Measured properties

BaTiO3 (ceramic, poled piezoelectric ceramic) by measurement -> static permittivity 1500
K0.47Na0.47Li0.06NbO3 (ceramic, 298 K) by measurement -> static permittivity 500
CeO2 (polycrystal, polycrystalline film grown by PVD) by measurement -> static permittivity 26
ZnO (hexagonal, constant stress, along c) by measurement -> static permittivity 12.64
ZnS (hexagonal 6mm, unclamped (constant stress), along c) by measurement -> static permittivity 8.7
KH2AsO4 (at 2 MHz, 298 K) by measurement -> static permittivity 31
NaNO2 (at 0.5 MHz, along c, 298 K) by measurement -> static permittivity 7.8
Ba0.80Sr0.20TiO3 (ceramic) by measurement -> static permittivity 1419